Another example is tellurium(IV) oxide (TeO₂), with a bandgap of 3.8 eV.

Cesium monoxide is characterized by a bandgap of 2.0 eV.